Values from experiment

By experiment, one obtains for GaP0.15As0.85 (6e+17 carriers per cm³, epitaxial, n-type, Se, Te or Sn doped, 300 K) an electron mobility of 3000 cm²/(V s).

By experiment, one obtains for CdTe (F-43m, zincblende, approximate value, 300 K) an electron mobility of 1000 cm²/(V s).

By experiment, one obtains for GaAs (F-43m, zincblende, high-purity layer, field 1 V/cm, drift, 300 K) an electron mobility of 8000 cm²/(V s).

By experiment, one obtains for ZnO (film, heavily Ga-doped, polycrystalline, arc-discharge deposited at 200 C, Hall) an electron mobility of 25.4 cm²/(V s).

Measurements on Pb0.9995In0.0005Te (polycrystal, 4.8e+18 carriers per cm³, n-type, spark plasma sintered, Hall, 300 K) yield an electron mobility of 780 cm²/(V s).

Measurements on Mg (Hall, 298 K) yield an electron mobility of 18.7 cm²/(V s).

By experiment, one obtains for Sn (Fd-3m, grey tin, drift, 300 K) an electron mobility of 1400 cm²/(V s).

By experiment, one obtains for Hg0.8Cd0.2Te (F-43m, zincblende, 77 K) an electron mobility of 250000 cm²/(V s).